By experiment, one obtains for CrN (cubic) a formation enthalpy of -124 kJ/mol.
By experiment, one obtains for Pr2(SeO3)3(H2SeO3) (298.15 K) a formation enthalpy of -3382.6 kJ/mol.
By experiment, one obtains for MnH0.5 (298 K) a formation enthalpy of -4.1 kJ/mol.
Measurements on Fe4N (298 K) yield a formation enthalpy of -10.5 kJ/mol.
By experiment, one obtains for Ce2S3 (298 K) a formation enthalpy of -1188.8 kJ/mol.
Measurements on NaOH (298 K) yield a formation enthalpy of -426.6 kJ/mol.
Measurements on MnCl2 (298 K) yield a formation enthalpy of -481 kJ/mol.
Measurements on Mg(OH)2 (P-3m1, brucite, 298 K) yield a formation enthalpy of -924.54 kJ/mol.
By experiment, one obtains for Ca3(PO4)2 (298 K) a formation enthalpy of -4116 kJ/mol.
Measurements on CdS (hexagonal) yield a formation enthalpy of -152 kJ/mol.
Measurements on WO3 (ReO3 type) yield a formation enthalpy of -843 kJ/mol.
By experiment, one obtains for WOBr4 (tetragonal) a formation enthalpy of -548 kJ/mol.